| Material | $E_g$ (eV) |
|---|---|
| CdLa2S4 | 2.6 |
| CdO | 0.84 |